By experiment, one obtains for Fe (Im-3m, α, bcc, interstitial diffusion, for N) a diffusion prefactor D0 of 0.003 cm²/s.

Measurements on Au (for Fe, 974 to 1221 K) yield a diffusion prefactor D0 of 0.082 cm²/s.

By experiment, one obtains for Fe (δ, self-diffusion, for Fe) a diffusion prefactor D0 of 2 cm²/s.

Measurements on GaAs (for Ag) yield a diffusion prefactor D0 of 3.9e-11 cm²/s.

By experiment, one obtains for Ni0.53Sb0.47 (polycrystal, γ, for Ni, 860 to 1373 K) a diffusion prefactor D0 of 0.051 cm²/s.

Measurements on Ti (polycrystal, beta, high-energy term of two-exponential fit, for Ni, 1198 to 1873 K) yield a diffusion prefactor D0 of 2 cm²/s.

By experiment, one obtains for Fe0.85S (polycrystal, for Fe, 623 to 973 K) a diffusion prefactor D0 of 0.032 cm²/s.

By experiment, one obtains for Mo (chemical diffusion, supersaturated solid solution, for N, 1773 to 2273 K) a diffusion prefactor D0 of 0.003 cm²/s.

By experiment, one obtains for PbSiO3 (amorphous, for Pb, 573 to 873 K) a diffusion prefactor D0 of 0.0001 cm²/s.

Measurements on SiO2 (amorphous, fused silica, Ilmenau silica glass, homogeneous region, under gamma irradiation, for Na, 1073 to 1373 K) yield a diffusion prefactor D0 of 0.0082 cm²/s.

Measurements on Fe (polycrystal, α, for Mn, 1073 to 1173 K) yield a diffusion prefactor D0 of 0.35 cm²/s.

Measurements on GaAs (with Q = 0.80 eV, for Ag) yield a diffusion prefactor D0 of 0.0004 cm²/s.